Measured properties

Task: give the experimental result for HCl (I).
Answer: melting point 159 K

Task: give the experimental result for Y2SiO5.
Answer: melting point 2250 K

Q: What melting point has been measured for Ga (orthorhombic, A11)?
A: 303 K.

Task: give the experimental result for Si3H8.
Answer: melting point 156 K